Values from experiment

SiO2 (quartz, r41, unclamped (constant stress)) by measurement -> Pockels coefficient 0.2 pm/V
ZnTe (at 590 nm, r41, 298 K) by measurement -> Pockels coefficient 4.51 pm/V